Table 7. Band gap of some solids
Material	Eg (eV)
Na₈Mn₂(Ge₂Se₆)₂	1.95
PdSe₂	0.4